According to lab measurements, CdTe (80 K) has a zone-centre TO phonon of 143 cm⁻¹. In the laboratory, InN (P63mc, film, wurtzite, E1) shows a zone-centre TO phonon of 485 cm⁻¹. According to lab measurements, CsI has a zone-centre TO phonon of 62 cm⁻¹. In the laboratory, ZnSe (300 K) shows a zone-centre TO phonon of 203 cm⁻¹. In the laboratory, ZnS0.015Se0.985 (Se-like (ZnSe-like) mode of two-mode mixed crystal) shows a zone-centre TO phonon of 206 cm⁻¹. According to lab measurements, Si (298 K) has a zone-centre TO phonon of 520 cm⁻¹. According to lab measurements, YbS (Fm-3m) has a zone-centre TO phonon of 199 cm⁻¹. According to lab measurements, GaN (film, cubic (c-GaN), 0.6 um film on GaAs(001), 298 K) has a zone-centre TO phonon of 555 cm⁻¹. In the laboratory, KCl0.78Br0.22 shows a zone-centre TO phonon of 135 cm⁻¹. In the laboratory, GaAs (table mostly at 300 K) shows a zone-centre TO phonon of 271 cm⁻¹. In the laboratory, NaCl (Fm-3m, NaCl structure, 298 K) shows a zone-centre TO phonon of 161 cm⁻¹. According to lab measurements, CdTe (film, 2.4 um thick film on Al) has a zone-centre TO phonon of 137 cm⁻¹. According to lab measurements, CdS has a zone-centre TO phonon of 244 cm⁻¹. In the laboratory, ZnO (P63mc, film, wurtzite, A1, five-layer nanocrystalline film) shows a zone-centre TO phonon of 382 cm⁻¹. According to lab measurements, GaP (300 K) has a zone-centre TO phonon of 366 cm⁻¹. According to lab measurements, GaN (film, E1, in the basal plane) has a zone-centre TO phonon of 559 cm⁻¹. According to lab measurements, Ge (crystalline Ge) has a zone-centre TO phonon of 301 cm⁻¹. According to lab measurements, InP (cubic) has a zone-centre TO phonon of 304 cm⁻¹. In the laboratory, InAs shows a zone-centre TO phonon of 217 cm⁻¹. According to lab measurements, KCl has a zone-centre TO phonon of 134 cm⁻¹. According to lab measurements, UO2 (Fm-3m, fluorite) has a zone-centre TO phonon of 281 cm⁻¹. In the laboratory, NaI shows a zone-centre TO phonon of 124 cm⁻¹. According to lab measurements, NaI (110 K) has a zone-centre TO phonon of 120 cm⁻¹. According to lab measurements, NaBr (300 K) has a zone-centre TO phonon of 133 cm⁻¹.